Measured properties

compound, source, elastic constant C11 [GPa]
GaAs, measured, 118.1
NH4Cl (solid), measured, 37.9
"C (Fd-3m, diamond, 12C isotope (100%))", measured, 1079.9
InP, measured, 101
"(ZrO2)0.8212(Y2O3)0.1788 (cubic, 293 K)", measured, 390.4
MgO (298 K), measured, 296
Ti (hexagonal), measured, 163
Fe, measured, 242
ZrC (298 K), measured, 472
Au, measured, 192.9
"(Pb0.94Sr0.06)(Ti0.47Zr0.53)O3 (ceramic, poled ceramic, constant field)", measured, 139
"Gd (hexagonal, 298 K)", measured, 67.8
Ti (hcp), measured, 162
"Ni3Fe (Pm-3m, L1_2, 298 K)", measured, 246
"CdTe (F-43m, zinc blende, 77 K)", measured, 56.2
"Fe0.940Si0.060 (adiabatic, 298 K)", measured, 218.6